Measured properties

Researchers measured MoO2 (given as specific gravity) and found that its density is 6.5 g/cm³.